In the laboratory, Cu0.9903Zn0.0097 (300 K) shows a resistivity of 2 μΩ cm.